Co(IO3)2 (298 K) by measurement -> density 4.931 g/cm³
Ba7Sn3S13 (orthorhombic, calculated from X-ray cell) by measurement -> density 4.336 g/cm³
Pd77.5Cu6Si17 (amorphous) by measurement -> density 10.4 g/cm³
Al2O3 (R-3c, sapphire, whiskers) by measurement -> density 3.96 g/cm³
ZnCO3 (R-3c, smithsonite, printed as specific gravity) by measurement -> density 4.43 g/cm³
NiZr2 (293 K) by measurement -> density 7.234 g/cm³
K5W4O8(H2BO4)(HPO4)2(PO4)2(H2O)0.5 (monoclinic, calculated from X-ray cell) by measurement -> density 4.108 g/cm³
Cu6Sn5 (296 K) by measurement -> density 8.3 g/cm³
Lu2SiO5 (Ce-activated, 298 K) by measurement -> density 7.4 g/cm³
CdGeAs2 (crystalline) by measurement -> density 5.6 g/cm³
MoCl5 (given as specific gravity) by measurement -> density 2.928 g/cm³
CdCl2 (hexagonal) by measurement -> density 4.05 g/cm³
S4N4H4 by measurement -> density 1.88 g/cm³
Na2Mg(SO4)2(H2O)4 (P21/c, bloedite) by measurement -> density 2.25 g/cm³
FeS2 (powder, cubic, 301 K) by measurement -> density 5.014 g/cm³
CaTiSiO5 (titanite, natural mineral, typical average) by measurement -> density 3.48 g/cm³